Measured properties

[lab-measured] Ni (polycrystal, hard nickel, 298 K): bulk modulus = 188 GPa
[lab-measured] Al2O3 (R-3c, ceramic, α, 99.9% pure, 3.96 g/cm3, grain size 1-6 um): bulk modulus = 227 GPa
[lab-measured] NaCl (from single-crystal elastic constants, 295 K): bulk modulus = 24.7 GPa
[lab-measured] BaSO4 (barite, adiabatic, 298 K): bulk modulus = 58.2 GPa